As2S3 (amorphous) | measured | longitudinal speed of sound 2.5 km/s
Al2O3 (isotropic average from single-crystal moduli, 800 K) | measured | longitudinal speed of sound 10.65 km/s